formula, source, melting point [°C]
Cr3C2 (orthorhombic), experimental, 1810
K3GdI6 (congruent), experimental, 579
"SeOBr2 (P21, monoclinic)", experimental, 45
Nb5Si3, experimental, 2500
SrTiO3 (perovskite), experimental, 2050
"LiNbO3 (congruent melting composition, Li:Nb about 48.5:51.5)", experimental, 1253
Cu2O, experimental, 1233
"H2 (solid, at 0.1 MPa)", experimental, -259.1
PbWO4 (congruent), experimental, 1123
Ta2O5, experimental, 1887
UN, experimental, 2800
Cu2CdSnS4 (congruent), experimental, 930
(LiBO2)3(LiF)2, experimental, 755
P3N3Cl6, experimental, 112.8
Sr2B2O5 (congruent), experimental, 1185
Al2O3, experimental, 2071
Rb2CO3, experimental, 860
Na2HPO4(H2O)12 (semi-congruent), experimental, 35.5
Cr2O3, experimental, 2440
K2MnO3, experimental, 1100
Mg2Yb, experimental, 718
AuZn, experimental, 744
KNO3 (niter), experimental, 334
Mn9Si2 (incongruent (peritectic)), experimental, 1060